Measured properties

[experimental] As4S4 (298 K): formation enthalpy = -138.1 kJ/mol